Experimental results

[measured] Ca5Si6O16(OH)2(H2O)5 (clinotobermorite): density = 2.58 g/cm³
[measured] Re3Ta (approximate): density = 19.3 g/cm³
[measured] YAlO3 (perovskite, Ce-doped): density = 5.37 g/cm³
[measured] RbCoF3 (Pm-3m, perovskite (cubic), 295 K): density = 4.757 g/cm³
[measured] Sr(Ga0.5Re0.5)O3 (perovskite-type): density = 7.255 g/cm³
[measured] NaClO4(H2O) (C2/c): density = 2.02 g/cm³
[measured] H2O (P63/mmc, ice Ih, at melting point, 1 bar, 273.15 K): density = 0.917 g/cm³
[measured] MgO (Fm-3m, periclase, specific gravity): density = 3.58 g/cm³
[measured] Al2SiO4F2 (topaz): density = 3.5 g/cm³
[measured] CuSbS2 (orthorhombic): density = 4.98 g/cm³
[measured] SbBr3 (orthorhombic, 298 K): density = 4.35 g/cm³
[measured] SrCO3 (Pnma, strontianite, X-ray density from cell): density = 3.785 g/cm³
[measured] SiO2 (Fd-3m, high cristobalite, high-temperature phase): density = 2.23 g/cm³
[measured] PtO: density = 14.1 g/cm³
[measured] NH4Br (Fm-3m, β, NaCl type, 523 K): density = 1.97 g/cm³
[measured] Ti3AlC2 (312 MAX phase): density = 4.2 g/cm³
[measured] Fe3O4 (Fd-3m, magnetite, approximate specific gravity of mineral): density = 5.2 g/cm³
[measured] Pr (293 K): density = 6.75 g/cm³
[measured] Cu2SO5 (C2/m, dolerophanite): density = 4.17 g/cm³
[measured] ZrAl3: density = 4.1 g/cm³
[measured] Hf (α, hexagonal, 293 K): density = 13.31 g/cm³
[measured] CrN (Fm-3m, B1-NaCl): density = 6.12 g/cm³
[measured] Na2Ca2Al6Si9O30(H2O)8 (mesolite): density = 2.29 g/cm³
[measured] Pt0.892Rh0.108 (thermocouple alloy, 6 wt% Rh): density = 20.5 g/cm³